[measured] TbMnO3 (Pnma, GdFeO3 type perovskite, onset of incommensurate sinusoidal order): Néel temperature = 42 K
[measured] DyCo2Si2 (I4/mmm): Néel temperature = 19.5 K
[measured] LiFePO4 (powder): Néel temperature = 52 K
[measured] UPt3 (weak small-moment order): Néel temperature = 5 K
[measured] Sr2Cu3O5 (onset of magnetic long-range order): Néel temperature = 52 K
[measured] Cu2.85Zn0.15Mo2O9 (5.0% Zn substitution, at 0.1 T along a): Néel temperature = 4.2 K
[measured] Li0.84Cr0.84Ni0.32O2 (R-3m, α-NaFeO2 type, from susceptibility curve): Néel temperature = 19 K
[measured] MoF3 (distorted ReO3 type): Néel temperature = 185 K
[measured] TbMnO3 (Pnma, orthorhombic perovskite): Néel temperature = 41 K
[measured] LaTiO3 (Pnma): Néel temperature = 130 K
[measured] U2Ni2InH1.9 (P4/mbm, Mo2FeB2 type): Néel temperature = 60 K
[measured] MnS (P63mc, γ, B4): Néel temperature = 100 K
[measured] MnTe (hexagonal layer): Néel temperature = 307 K
[measured] Nd (upper of two listed transitions (7.5 and 19 K)): Néel temperature = 19 K
[measured] NiPSe3: Néel temperature = 206 K
[measured] La2Cu2O5 (two-leg ladder compound): Néel temperature = 117 K
[measured] Mn3Pt (Pm-3m, Cu3Au type, atomically ordered): Néel temperature = 485 K
[measured] Ba2YRuO6 (Fm-3m, double perovskite): Néel temperature = 36 K
[measured] GdH2 (fcc): Néel temperature = 21 K
[measured] SrFeO3 (perovskite, helical magnetic order): Néel temperature = 134 K
[measured] DyBa2Cu3O7 (ordering of rare-earth moments): Néel temperature = 0.9 K
[measured] UPt3 (approximate; small-moment order seen by neutrons but not by muon spin rotation): Néel temperature = 6 K
[measured] BaMn2As2 (I4/mmm, ThCr2Si2 type): Néel temperature = 625 K
[measured] TbPd2Sn (Fm-3m, L2_1 (Heusler)): Néel temperature = 9 K